Laboratory data

Measurements on Cd (near room temperature) yield a thermal conductivity of 96.8 W/(m K).

Measurements on Al2O3 (ceramic, dense ceramic) yield a thermal conductivity of 25 W/(m K).